[experimental] Ca2Fe1.33Mn0.67O5 (brownmillerite, Gy-type): magnetic order = antiferromagnetic